By experiment, one obtains for LaB6 ((100) face, effective work function, B/La 6 to 7, 1700 K) a work function of 2.7 eV.
Measurements on Au (film, ultra-high vacuum) yield a work function of 5.1 eV.
By experiment, one obtains for Si (Fd-3m, diamond) a work function of 4.7 eV.
By experiment, one obtains for Pt (film, deposited at 77 K, annealed at 295 K) a work function of 5.63 eV.
Measurements on Ni (623 K) yield a work function of 5.05 eV.
Measurements on Cu (film, polycrystalline film evaporated in UHV) yield a work function of 4.65 eV.
By experiment, one obtains for W ((110) face, 2300 to 2800 K) a work function of 5.47 eV.
Measurements on Zr yield a work function of 4.05 eV.
By experiment, one obtains for BiFeO3 a work function of 4.8 eV.
By experiment, one obtains for BeO (effective thermionic work function at T, 1400 K) a work function of 4.7 eV.
Measurements on W ((321) face, 298 K) yield a work function of 4.52 eV.
By experiment, one obtains for Al (fcc) a work function of 4.08 eV.
By experiment, one obtains for Bi a work function of 4.2 eV.
By experiment, one obtains for Al (typical value) a work function of 4.1 eV.
By experiment, one obtains for Ag ((100) face) a work function of 4.64 eV.
Measurements on BaO (effective work function at T, 1050 K) yield a work function of 1.66 eV.
Measurements on Sr (relatively uncertain value) yield a work function of 2.59 eV.
By experiment, one obtains for SnO2 (film, undoped, spin-coated) a work function of 5.33 eV.
By experiment, one obtains for Cu (one particular crystal face) a work function of 4.59 eV.
Measurements on Ni yield a work function of 4.75 eV.
Measurements on YbB6 (Richardson constant 2.5 A/cm2K2) yield a work function of 3.13 eV.
Measurements on GaAs (film, (001) face, c(2x8) reconstruction) yield a work function of 5.15 eV.
By experiment, one obtains for W (Im-3m, (110) face, bcc) a work function of 5.11 eV.
Measurements on Mg (relatively uncertain value) yield a work function of 3.66 eV.